Reported measurements

By experiment, one obtains for CdTe (cubic, light holes) a hole mass of 0.12 m_e. Measurements on Hg0.8Cd0.2Te (F-43m, zincblende, light holes) yield a hole mass of 0.01 m_e. By experiment, one obtains for GaSb (effective mass from carrier reflectivity, p-type) a hole mass of 0.23 m_e. By experiment, one obtains for GaN (P63mc, wurtzite, p-doped) a hole mass of 1.4 m_e. By experiment, one obtains for InAs (light holes, 300 K) a hole mass of 0.025 m_e. Measurements on CdS (300 K) yield a hole mass of 0.6 m_e. Measurements on PbSe (Fm-3m, rock-salt, transverse) yield a hole mass of 0.036 m_e. By experiment, one obtains for InP (heavy holes) a hole mass of 0.4 m_e. By experiment, one obtains for GaN (P63mc, wurtzite, bare mass, heavy holes) a hole mass of 0.52 m_e. By experiment, one obtains for InSb (77 K) a hole mass of 0.39 m_e. Measurements on ZnS (P63mc, wurtzite) yield a hole mass of 0.6 m_e. Measurements on Si (density-of-states, 4.2 K) yield a hole mass of 0.59 m_e. By experiment, one obtains for InP (F-43m, zincblende, B parallel to [100], heavy holes, 110 K) a hole mass of 0.56 m_e. Measurements on SiC (6H, single overall value) yield a hole mass of 1 m_e. Measurements on Si (Fd-3m, diamond, heavy holes) yield a hole mass of 0.48 m_e. By experiment, one obtains for TlCl (polaron mass, 100 ellipsoid, at 5 K or lower, longitudinal, 5 K) a hole mass of 0.58 m_e.